Experiments find that S has a static permittivity of 3.8.
Experiment gives Co(NH4)2(SO4)2(H2O)6 (along b) a static permittivity of 5.78.
Experiment gives Al2O3 (ceramic, 99.6% alumina substrate, at 1 MHz, approximate) a static permittivity of 9.9.
Experiment gives Ba(Zn0.5W0.5)O3 (ceramic, microwave frequency) a static permittivity of 29.
Experiment gives SrTiO3 (cubic (m3m), high-frequency operation) a static permittivity of 300.
Experiment gives Si3N4 (ceramic, at 1 MHz) a static permittivity of 9.
Experiment gives Y2BaCu0.75Ni0.25O5 (ceramic, at 13.5 GHz) a static permittivity of 6.4.
Experiments find that BN (from infrared measurement, 298 K) has a static permittivity of 7.1.
Experiment gives Ba3La2Ti2Nb2O15 (ceramic, microwave frequency) a static permittivity of 51.5.
Experiment gives KH2AsO4 (tetragonal, point group -42m, unclamped, in the basal plane) a static permittivity of 54.
Experiment gives ZnSO4(H2O) a static permittivity of 8.3.
Experiment gives TiO2 (P42/mnm, rutile, approximate, at microwave frequencies) a static permittivity of 100.